Measured properties

Pu (polycrystal, ε, bcc, 803 K) by measurement -> unit cell a = 3.64 Å
SiO2 (low quartz (α), 298 K) by measurement -> unit cell a = 4.91 Å, c = 5.41 Å
ThN (Fm-3m, NaCl type) by measurement -> unit cell a = 5.16 Å
SmBa2Cu3O7 (average of several reports) by measurement -> unit cell a = 3.83 Å, c = 11.74 Å
Mn3B4 (orthorhombic) by measurement -> unit cell a = 3.032 Å, b = 12.86 Å, c = 2.96 Å
WC (P-6m2, hexagonal, MoC type) by measurement -> unit cell a = 2.9 Å, c = 2.831 Å
AuCu (P4/mmm, AuCu I type, four-atom cell) by measurement -> unit cell a = 3.97 Å, c = 3.67 Å
LaGaSb2 (orthorhombic) by measurement -> unit cell a = 4.382 Å, b = 22.775 Å, c = 4.474 Å
Pt3Sn (Pm-3m, L1_2, 298 K) by measurement -> unit cell a = 4.01 Å
LiAlSi2O6 (spodumene) by measurement -> unit cell a = 9.52 Å, b = 8.32 Å, c = 5.25 Å
AuIn0.9Sb0.1 (TlI type) by measurement -> unit cell a = 4.3 Å, b = 10.582 Å, c = 3.58 Å
Ba(Bi0.5Nb0.5)O3 ((NH4)3FeF6 type ordered perovskite) by measurement -> unit cell a = 8.63 Å
Zr1.05Te2 (P-3m1, CdI2 type) by measurement -> unit cell a = 3.952 Å, c = 6.625 Å
Mg2SiO4 (Fd-3m, spinel) by measurement -> unit cell a = 8.085 Å
Ca5(PO4)3F (fluorapatite, natural) by measurement -> unit cell a = 9.391 Å, c = 6.878 Å
CeRhSi3 (I4mm, BaNiSn3 type) by measurement -> unit cell a = 4.237 Å